Experimental results

Eu1.4Ce0.6RuSr2Cu2O10 (oxygen deficient, O10-delta) by measurement -> superconducting temperature 32 K
SmO0.74F0.26FeAs (1111) by measurement -> superconducting temperature 58.1 K
Tl0.5Pb0.5Sr1.6Ba0.4Ca2Cu3O9 (film, 1223, zero resistance, epitaxial on LaAlO3, nominal composition) by measurement -> superconducting temperature 108 K
RbHgC8 (stage 2 graphite intercalation compound) by measurement -> superconducting temperature 1.44 K
U0.967Th0.033Be13 (polycrystal) by measurement -> superconducting temperature 0.6 K
DyMo6S8 by measurement -> superconducting temperature 2.05 K
(TaNb)0.7(HfZrTi)0.5 (polycrystal, approximate, as-cast bulk alloy) by measurement -> superconducting temperature 7 K
YBa2Cu3O6.88 (powder, orthorhombic Y123) by measurement -> superconducting temperature 90.5 K
Na0.2WO3 by measurement -> superconducting temperature 3 K
Bi2Sr2Ca2Cu3O10 (film, high-Tc phase (2223), zero resistance, as-deposited film, estimated Bi content 2.00, oxygen content not determined) by measurement -> superconducting temperature 86 K
YBa2Cu3O7 (film, perovskite, onset, as-deposited sputtered film, oxygen content not determined) by measurement -> superconducting temperature 85.1 K
Na2KC60 (simple cubic) by measurement -> superconducting temperature 2.5 K
Bi2Sr2CaCu2O8 (film, 2212, thick film) by measurement -> superconducting temperature 85 K
La1.85Sr0.15CuO4 (powder) by measurement -> superconducting temperature 39.5 K
RuSr2Gd1.3Ce0.7Cu2O10 (I4/mmm, polycrystal, Ru-1222, zero resistance; oxygen-deficient, O10-delta; CeO2 impurity present) by measurement -> superconducting temperature 16 K
Pr0.5Ca0.5Ba2Cu3O7 (polycrystal, tetragonal 123, oxygen content undetermined, O7 nominal; synthesised at 5 GPa in reduced environment) by measurement -> superconducting temperature 97 K